Reported measurements

Measurements on Na3Sc(SO4)3 (incongruent) yield a melting point of 887 °C.
By experiment, one obtains for Mg2SiO4 (Pnma, forsterite, lightly Cr4+-doped) a melting point of 1890 °C.
Measurements on Bi (freezing point, IPTS-68 scale) yield a melting point of 271.44 °C.
By experiment, one obtains for PF4Cl a melting point of -132 °C.
Measurements on NH4NbCl6 yield a melting point of 304 °C.
Measurements on Au0.563Cu0.437 (solidus and liquidus coincide, 80 wt% Au) yield a melting point of 910 °C.
By experiment, one obtains for Al2O3 (α, whisker) a melting point of 2040 °C.
Measurements on IF7 yield a melting point of 5.5 °C.
Measurements on NbC (cubic) yield a melting point of 3608 °C.
By experiment, one obtains for NaBH4 a melting point of 505 °C.
By experiment, one obtains for YbCl3 (C2/m, AlCl3 type) a melting point of 854 °C.
By experiment, one obtains for Cs a melting point of 26.4 °C.
Measurements on NbNi3 yield a melting point of 1403 °C.
By experiment, one obtains for Cd5Ga2S8 (incongruent) a melting point of 965 °C.
Measurements on As2O3 (claudetite (monoclinic), approximate) yield a melting point of 315 °C.
By experiment, one obtains for Fe3Ga4 (monoclinic, incongruent (peritectic)) a melting point of 906 °C.
By experiment, one obtains for LiF (approximate) a melting point of 847 °C.
By experiment, one obtains for Pb2O(SO4) a melting point of 975 °C.
By experiment, one obtains for MgCl2 a melting point of 713 °C.
Measurements on Mg2SiO4 (Pnma, forsterite) yield a melting point of 1895 °C.
Measurements on La2GeSe5 (congruent) yield a melting point of 1030 °C.
By experiment, one obtains for HfO2 (cubic) a melting point of 2910 °C.
By experiment, one obtains for Tl2LiGdBr6 (10% Ce-doped) a melting point of 450 °C.
Measurements on Pt0.779Rh0.221 yield a melting point of 1863 °C.